{"formula": "Zr0.85Y0.15O1.925 (from lattice constants, 298 K)", "source": "lab-measured", "density [kg/m³]": 5940}
{"formula": "Lu2Ti2O7 (Fd-3m)", "source": "lab-measured", "density [kg/m³]": 7290}
{"formula": "H2 (solid, normal hydrogen, at triple point, 13.957 K)", "source": "lab-measured", "density [kg/m³]": 87}
{"formula": "C (graphite, 293 K)", "source": "lab-measured", "density [kg/m³]": 2270}
{"formula": "MnFe2O4 (Fd-3m, jacobsite)", "source": "lab-measured", "density [kg/m³]": 4760}
{"formula": "Al2O3 (ceramic, high purity)", "source": "lab-measured", "density [kg/m³]": 3970}
{"formula": "CaF2 (fluorite, 298 K)", "source": "lab-measured", "density [kg/m³]": 3190}
{"formula": "Si3N4 (β)", "source": "lab-measured", "density [kg/m³]": 3170}
{"formula": "Pb (annealed)", "source": "lab-measured", "density [kg/m³]": 11400}
{"formula": "Ni (Fm-3m, fcc, solid at the melting point, 1726 K)", "source": "lab-measured", "density [kg/m³]": 8210}
{"formula": "CO2 (solid, 194 K)", "source": "lab-measured", "density [kg/m³]": 1530}
{"formula": "Ge (diamond)", "source": "lab-measured", "density [kg/m³]": 5400}
{"formula": "(Al2O3)5(H2O) (P63mc, tohdite, 298 K)", "source": "lab-measured", "density [kg/m³]": 3720}
{"formula": "Sb2O3 (orthorhombic)", "source": "lab-measured", "density [kg/m³]": 5790}
{"formula": "Ba (293 K)", "source": "lab-measured", "density [kg/m³]": 3590}
{"formula": "(ZrO2)0.9(Y2O3)0.1 (cubic)", "source": "lab-measured", "density [kg/m³]": 5950}
{"formula": "Fe81.6Ga18.4 (polycrystal)", "source": "lab-measured", "density [kg/m³]": 7800}
{"formula": "CrK(SO4)2(H2O)12", "source": "lab-measured", "density [kg/m³]": 1830}
{"formula": "TeO2 (amorphous)", "source": "lab-measured", "density [kg/m³]": 5100}
{"formula": "Be (293 K)", "source": "lab-measured", "density [kg/m³]": 1850}
{"formula": "SiO2 (amorphous, silica optical fiber, typical value)", "source": "lab-measured", "density [kg/m³]": 2200}
{"formula": "Na2SeO4 (290 K)", "source": "lab-measured", "density [kg/m³]": 3210}
{"formula": "Bi (rhombohedral, solid at the melting point, 544 K)", "source": "lab-measured", "density [kg/m³]": 9700}
{"formula": "Al2O3 (δ, tetragonal, 298 K)", "source": "lab-measured", "density [kg/m³]": 3420}
{"formula": "Al2O3 (ceramic, typical engineering ceramic)", "source": "lab-measured", "density [kg/m³]": 3900}
{"formula": "CaCl2(H2O)6", "source": "lab-measured", "density [kg/m³]": 1710}
{"formula": "Fe (polycrystal, wrought iron, commercial magnetic grade)", "source": "lab-measured", "density [kg/m³]": 7860}
{"formula": "Dy (293 K)", "source": "lab-measured", "density [kg/m³]": 8550}
{"formula": "Fe3O4 (magnetite, 293 K)", "source": "lab-measured", "density [kg/m³]": 5180}
{"formula": "UB2", "source": "lab-measured", "density [kg/m³]": 12700}
{"formula": "HgS (metacinnabar)", "source": "lab-measured", "density [kg/m³]": 7800}
{"formula": "Pt0.826Rh0.174 (10 wt% Rh)", "source": "lab-measured", "density [kg/m³]": 20000}